Experimental results

- MoN (hexagonal MoN (II)): unit cell (lab-measured) a = 5.67 Å, c = 5.52 Å
- HfRh (Pm-3m, CsCl type): unit cell (lab-measured) a = 3.23 Å